Values from experiment

| compound | transition pressure [GPa], lab-measured |
|---|---|
| Bi (III', to Bi V, 298 K) | 7.7 |
| O2 (Fmmm, δ, to ε (O8 clusters), approximate) | 8 |
| Ga (Ga-V (hR18), to Ga-III (tI2, In type), 298 K) | 14 |
| H2 (molecular solid, to phase with discontinuously shifted vibron frequency, 77 K) | 150 |
| InP (Fm-3m, NaCl type, to Cmcm structure, continuous transition) | 28 |
| HgSe (F-43m, zincblende, to cinnabar structure, onset on pressure increase) | 1.15 |
| Ba (I, to Ba II, 298 K) | 5.5 |
| HgSe (F-43m, zincblende, to cinnabar) | 0.8 |
| InP (F-43m, zincblende, to NaCl structure) | 10.35 |
| Bi (II, to Bi III, 298 K) | 2.6861 |
| KCN (between modifications III and IV, 403 K) | 4.0109 |
| S (metallization) | 95 |
| NaZr2(PO4)3 (R-3c, rhombohedral, NaZr2(PO4)3 type, first transition, to R3 structure, approximate) | 5 |
| KAlSi2O6 (leucite, tetragonal, to triclinic structure, natural sample, hydrostatic) | 2.4 |
| KCN (I, to II, 353 K) | 0.4707 |
| GaN (P63mc, wurtzite, to rocksalt, onset on compression, sluggish reverse transformation, 750 K) | 51.5 |
| HgBr2 (between modifications III and IV, 423 K) | 3.6873 |
| MgSiO3 (perovskite, to postperovskite (CaIrO3 type, Cmcm), approximate, 2500 K) | 125 |
| Er (hR24, to mS4) | 118 |
| Bi (second, higher-pressure polymorphic transition used for pressure calibration) | 7.7 |
| Na (cI16, to oP8 (MnP type), 298 K) | 118 |
| Si (Fd-3m, α (cF8, diamond), to β, tI4 β-Sn type) | 12 |
| C60 (2D rhombohedral polymer, to disordered phase, irreversible, approximate) | 15 |
| NaClO3 (II, to III, 373 K) | 3.09 |